Laboratory data

compound, source, thermal conductivity [W/(m K)]
"Ni0.889Cr0.111 (composition read as wt%, 293 K)", lab-measured, 18
"Al (99.999% purity (5N), 70 K)", lab-measured, 507
"Cu0.9Zn0.1 (total conductivity, 90 K)", lab-measured, 110
"TiO2 (P42/mnm, rutile)", lab-measured, 6.7
U3Si (300 K), lab-measured, 20
"Hf (P63/mmc, hcp)", lab-measured, 22
"PrB6 (ceramic, lattice part, Wiedemann-Franz electronic part subtracted, hot-pressed sample, 298 K)", lab-measured, 7.1
"TiC0.96 (lattice part, Wiedemann-Franz electronic part subtracted, 298 K)", lab-measured, 7